Reported measurements

When FeZnF5(H2O)7 (for Fe, 80 K) is measured, the quadrupole splitting is 0.52 mm/s.

When FeSO4(H2O) (szomolnokite, for Fe) is measured, the quadrupole splitting is 2.7 mm/s.

When Fe2O3 (maghemite, for Fe, 300 K) is measured, the quadrupole splitting is 0.1 mm/s.

Researchers measured FeSO4 (for Fe, 298 K) and found that its quadrupole splitting is 2.7 mm/s.

Researchers measured Rb2FeF5 (powder, for Fe, 300 K) and found that its quadrupole splitting is 0.72 mm/s.

When Bi1.6Fe0.1Ti2O6.4 (Fd-3m, pyrochlore, Fe3+ doublet 1, A site, 70% fraction, for Fe, 298 K) is measured, the quadrupole splitting is 0.68 mm/s.

Researchers measured FeCO3 (siderite, for Fe, 298 K) and found that its quadrupole splitting is 1.8 mm/s.

Researchers measured Sr0.95Ca0.05Fe0.5Co0.5O2.67 (cubic perovskite, nucleogenic 57Fe on Co sites, doublet A of three-doublet fit, for Fe, 298 K) and found that its quadrupole splitting is 0.56 mm/s.

When Fe2O3 (R-3c, hematite (α), magnetically split sextet, printed negative, for Fe, 297 K) is measured, the quadrupole splitting is 0.2 mm/s.

When Cu2SnTe3 (for Te, 130 K) is measured, the quadrupole splitting is 4.5 mm/s.

Researchers measured Fe(OH)2 (P-3m1, CdI2 type, paramagnetic state, for Fe, 90 K) and found that its quadrupole splitting is 3 mm/s.

Researchers measured YSr2Cu2.78Fe0.01(SO4)0.21O7 (Pmmm, polycrystal, species D', Fe with S near neighbour, for Fe, 298 K) and found that its quadrupole splitting is 1.2 mm/s.

When Ca1.1Ti0.8Fe0.1O3 (perovskite, octahedral Fe3+, for Fe, 298 K) is measured, the quadrupole splitting is 0.34 mm/s.

Researchers measured Na4Fe(CN)5NO2 (for Fe, 298 K) and found that its quadrupole splitting is 0.85 mm/s.

When FeI2 (just above magnetic transition temperature, for Fe) is measured, the quadrupole splitting is 0.81 mm/s.

Researchers measured AlFeF5(H2O)2 (first of two fitted Fe2+ sites, for Fe, 297 K) and found that its quadrupole splitting is 2.6 mm/s.